[experimental] CdGeAs2 (positive uniaxial): birefringence = 0.096